Laboratory data

Experiments find that GaSb (zincblende, 300 K) has a band gap of 0.8 eV.

Experiments find that CuAlTe2 (approximate) has a band gap of 2.1 eV.

Experiments find that HfO2 has a band gap of 5.7 eV.

Experiment gives GaSb a band gap of 0.7 eV.

Experiments find that ZnS (P63mc, wurtzite) has a band gap of 3.8 eV.

Experiments find that LiLa3SnS7 (hexagonal) has a band gap of 2.4 eV.

Experiments find that CdSe (direct, n-type, approximate spectral feature position, electrolyte electroreflectance) has a band gap of 1.8 eV.

Experiment gives MnTe (F-43m, film, zincblende, metastable, MBE-grown) a band gap of 3.2 eV.

Experiment gives HfS2 a band gap of 2.0 eV.

Experiment gives K1.38Mg0.69Sn2.31S6 (hexagonal) a band gap of 2.4 eV.

Experiments find that CeTi2O6 has a band gap of 2.7 eV.

Experiment gives VO2 (semiconducting phase below 68 C, approximate) a band gap of 0.6 eV.

Experiment gives GaP (indirect) a band gap of 2.2 eV.

Experiments find that AgInTe2 (I-42d, chalcopyrite, direct, 300 K) has a band gap of 1.0 eV.

Experiment gives Si (clathrate Si136, quasidirect, approximate) a band gap of 2.0 eV.

Experiments find that AlAs (F-43m, zinc blende, 300 K) has a band gap of 2.2 eV.